{"formula": "Ca2Mg11(CO3)9(HCO3)4(OH)4(H2O)6 (sergeevite)", "source": "experimental", "unit cell": "a = 19.01 Å, c = 7.82 Å"}
{"formula": "Y0.8Ca0.2Ba2Cu3O6.94 (polycrystal)", "source": "experimental", "unit cell": "a = 3.832 Å, b = 3.873 Å, c = 11.684 Å"}
{"formula": "Nd2Te3 (I-43d, Th3P4-defect structure)", "source": "experimental", "unit cell": "a = 9.421 Å"}
{"formula": "Yb3S4", "source": "experimental", "unit cell": "a = 12.71 Å, c = 12.88 Å"}
{"formula": "Mg10SiBN9 (hexagonal, high-pressure phase)", "source": "experimental", "unit cell": "a = 3.218 Å, c = 26.52 Å"}
{"formula": "La1.09Mg1.91Ni9 (R-3m, powder, PuNi3 type)", "source": "experimental", "unit cell": "a = 4.94 Å, c = 23.819 Å"}
{"formula": "Na2Al2Si3O10 (metanatrolite, dehydrated natrolite, 773 K)", "source": "experimental", "unit cell": "a = 16.74 Å, b = 17.62 Å, c = 6.47 Å"}
{"formula": "Ar (Fm-3m, fcc, lower-temperature entry of two)", "source": "experimental", "unit cell": "a = 5.31 Å"}